Researchers measured AlSO4(OH)(H2O)5 (at 589 nm, jurbanite, least principal value) and found that its refractive index is 1.5. When AlPO4(H2O)2 (at 589 nm, variscite) is measured, the refractive index is 1.6. Researchers measured C (at 589 nm, diamond, bort variety) and found that its refractive index is 2.4. Researchers measured Rb2Fe(SO4)2(H2O)6 (at 589 nm, greatest principal value) and found that its refractive index is 1.5. Researchers measured Fe2(OH)2(SO4)2(H2O)7 (at 589 nm, hohmannite, greatest principal value) and found that its refractive index is 1.7. Researchers measured Ca10(PO4)6(OH)2 (at 589 nm, hydroxyapatite, natural crystal, along c) and found that its refractive index is 1.6. Researchers measured Cr (at 484 nm, 298 K) and found that its refractive index is 2.8. When ZnS (polycrystal, at 1000 nm, Intran 2) is measured, the refractive index is 2.3. When Ag (film, at 200 nm, thin film deposited in vacuum) is measured, the refractive index is 1.1. When Li2SO4(H2O) (at 667.8 nm, greatest principal value, 298 K) is measured, the refractive index is 1.5. Researchers measured Si3N4 (at 589 nm, synthetic sample, purity not investigated, least principal value) and found that its refractive index is 2.1. Researchers measured NaCa4(Al9Si27O72)(H2O)30 (at 589 nm, stilbite, middle principal value) and found that its refractive index is 1.5.